Laboratory data

- Se (hexagonal A8): unit cell (experimental) a = 4.366 Å, c = 4.954 Å
- Ag3Pb2Sb3S8 (diaphorite, orthorhombic): unit cell (experimental) b = 32.23 Å
- ThTe2 (powder, hexagonal, tentative indexing, possibly a pseudo-cell): unit cell (experimental) a = 8.49 Å, c = 9.01 Å
- Sr(In0.67Re0.33)O3 ((NH4)3FeF6 type): unit cell (experimental) a = 8.297 Å
- Cu0.4Co0.6Fe1.6Al0.4O4 (Fd-3m, polycrystal, spinel, 298 K): unit cell (experimental) a = 8.34 Å
- Pt12Si5 (P4/n, α, high-temperature, Pt12Si5 type): unit cell (experimental) a = 13.404 Å, c = 5.451 Å
- Mg0.9Mn0.1Fe2O4 (Fd-3m, spinel, quenched from 1273 K): unit cell (experimental) a = 8.403 Å
- SnS2 (P-3m1, CdI2 type (C6)): unit cell (experimental) c = 5.899 Å
- Cs2Hg27 (Cs2Hg27 type, cubic): unit cell (experimental) a = 16.557 Å
- TaAs (I41md, body-centered tetragonal): unit cell (experimental) a = 3.435 Å, c = 11.641 Å
- BaMoO4 (I41/a, scheelite): unit cell (experimental) a = 5.58 Å, c = 12.821 Å
- BaAl2Si3O10(H2O)3.7 (edingtonite, orthorhombic, 293 K): unit cell (experimental) a = 9.552 Å, b = 9.676 Å, c = 6.515 Å
- Ti3Hg (cubic): unit cell (experimental) a = 5.199 Å
- YbRh1.4Sn4.6 (Pm-3n, Pr3Rh4Sn13 type): unit cell (experimental) a = 9.675 Å
- Cd3Ce (Fm-3m, Fe3Al type (D0_3)): unit cell (experimental) a = 7.228 Å
- Na8Al8Si16O48(H2O)22 (P63/mmc, gmelinite, natural, near-ideal composition, minor K and Ca): unit cell (experimental) a = 13.756 Å, c = 10.064 Å
- CePtSi3 (I4mm, BaNiSn3 type): unit cell (experimental) a = 4.322 Å, c = 9.607 Å
- Cu24As6V2S32 (P-43n, colusite): unit cell (experimental) a = 10.538 Å
- La1.85Sr0.15CuO4 (powder): unit cell (experimental) a = 3.795 Å, c = 13.214 Å
- Hg2GeS4 (hexagonal-rhombohedral): unit cell (experimental) a = 7.17 Å, c = 34.9 Å
- LaAl (polycrystal, CeAl type): unit cell (experimental) a = 9.531 Å, b = 7.734 Å, c = 5.809 Å
- MoC (γ', hexagonal, possibly oxygen-stabilised): unit cell (experimental) a = 2.932 Å
- Fe2F5(H2O)2 (inverse weberite, 298 K): unit cell (experimental) a = 7.477 Å
- GaN (P63mc, B4, black GaN): unit cell (experimental) a = 3.182 Å, c = 5.173 Å